Laboratory data

- Te (mean up to 100 C): linear thermal expansion coefficient (measured) 16.75 10⁻⁶/K
- Ba(PO3)2 (amorphous, melt-quenched metaphosphate glass, nominal composition, 323 to 393 K): linear thermal expansion coefficient (measured) 13.67 10⁻⁶/K
- CoSb3 (Im-3, skutterudite, 120 to 220 K): linear thermal expansion coefficient (measured) 9.1 10⁻⁶/K
- HgS (cinnabar, in the basal plane, 298 K): linear thermal expansion coefficient (measured) 17.78 10⁻⁶/K
- Pt (100 K): linear thermal expansion coefficient (measured) 6.77 10⁻⁶/K
- RuO2 (tetragonal, in the basal plane, 298 K): linear thermal expansion coefficient (measured) 6.83 10⁻⁶/K
- Be (293 to 473 K): linear thermal expansion coefficient (measured) 13.3 10⁻⁶/K
- Mg2SiO4 (olivine, mean over high-temperature range, along a): linear thermal expansion coefficient (measured) 8.7 10⁻⁶/K
- BaSO4 (barite, along a, 298 K): linear thermal expansion coefficient (measured) 13.6 10⁻⁶/K
- NiF2 (P42/mnm, rutile, along c, 298 K): linear thermal expansion coefficient (measured) 9 10⁻⁶/K
- H2O (ice I, in the basal plane, 153 to 173 K): linear thermal expansion coefficient (measured) 22 10⁻⁶/K
- TaC (Fm-3m, B1, mean coefficient): linear thermal expansion coefficient (measured) 7.4 10⁻⁶/K
- PuO2 (293 K): linear thermal expansion coefficient (measured) 8.71 10⁻⁶/K
- La0.6Sr0.4CoO3 (perovskite, oxygen-deficient): linear thermal expansion coefficient (measured) 23 10⁻⁶/K
- Cr3C2: linear thermal expansion coefficient (measured) 10.5 10⁻⁶/K
- NdBa0.5Sr0.5Co1.9Cu0.1O5.37 (P4/mmm, ceramic, tetragonal double perovskite, mean, in air, 873 to 1173 K): linear thermal expansion coefficient (measured) 27.63 10⁻⁶/K
- SiC (α, hexagonal): linear thermal expansion coefficient (measured) 4.5 10⁻⁶/K
- Ti (polycrystal, commercially pure, 99.5% Ti, wrought, 293 to 923 K): linear thermal expansion coefficient (measured) 10.1 10⁻⁶/K
- ZnO (P63mc, wurtzite, along a, 298 K): linear thermal expansion coefficient (measured) 6.511 10⁻⁶/K
- SiC (ceramic, β cubic, CVD): linear thermal expansion coefficient (measured) 5.5 10⁻⁶/K
- TiO2 (ceramic, typical commercial ceramic): linear thermal expansion coefficient (measured) 8 10⁻⁶/K
- SiC (beta, 500 K): linear thermal expansion coefficient (measured) 3.92 10⁻⁶/K
- TiC (Fm-3m, NaCl type, 298 to 1773 K): linear thermal expansion coefficient (measured) 9.45 10⁻⁶/K
- Fe0.622Ni0.301Co0.077 (austenitic, slowly cooled from 1095 C, composition converted from wt%, 303 to 373 K): linear thermal expansion coefficient (measured) 0.98 10⁻⁶/K